Values from experiment

[experimental] Au (polycrystal, drawn): Young's modulus = 85 GPa
[experimental] Mo: Young's modulus = 325 GPa
[experimental] HfC (face-centered cubic): Young's modulus = 425 GPa
[experimental] Fe (polycrystal, cold-rolled textured sheet, in sheet plane, along 90 deg to rolling direction): Young's modulus = 270 GPa
[experimental] MgO (ceramic, extrapolated to zero porosity): Young's modulus = 318 GPa
[experimental] Be (bulk form): Young's modulus = 300 GPa
[experimental] BeO (ceramic): Young's modulus = 294 GPa
[experimental] Al2O3 (ceramic, 99.5% pure, >99% dense, 17 um grains): Young's modulus = 372 GPa
[experimental] TiO2 (film, ion-beam sputtered, 150 nm on fused silica, nanoindentation): Young's modulus = 116 GPa
[experimental] Cu (cold-drawn): Young's modulus = 126 GPa
[experimental] C (diamond): Young's modulus = 1160 GPa
[experimental] Ti3AlCN (312 MAX phase): Young's modulus = 330 GPa
[experimental] C (Fd-3m, polycrystal, diamond, 298 K): Young's modulus = 1140 GPa
[experimental] Pt (polycrystal, drawn wire): Young's modulus = 168 GPa
[experimental] NaCl: Young's modulus = 43 GPa
[experimental] Al2O3 (ceramic, 99% alumina, density 3.89 g/cm3): Young's modulus = 345 GPa